Laboratory data

## CoO
Lab-measured results
melting point: 2103 K